Laboratory data

| composition | transverse speed of sound [km/s], lab-measured |
|---|---|
| CdS (along 40° Y) | 2.1 |
| Fe2SiO4 (Pnma, fayalite, isotropic Hashin-Shtrikman average from measured single-crystal stiffnesses, 298 K) | 3.4 |
| Mn2GeO4 (Pnma, polycrystal, olivine structure, bulk density 4.72 g/cm3) | 3.39 |
| Bi12GeO20 (along [110]) | 1.77 |
| CaF2 (Fm-3m, fluorite) | 3.62 |
| ZnS (F-43m, zincblende, TA2 branch, along [110]) | 3.3 |
| ZnSe (cubic, polarised along [1-10], along [110], 300 K) | 1.84 |
| C60 (3D-polymerized fullerite, ultrahard, quenched after synthesis at 13 GPa and 1670 K) | 7.2 |
| Al2O3 (R-3c, polycrystal, corundum, 298 K) | 6.373 |
| TeO2 (tetragonal, Hill average from single-crystal constants, 298 K) | 1.83 |
| Mg2SiO4 (Pnma, forsterite) | 5 |
| MgAl2O4 (spinel) | 5.66 |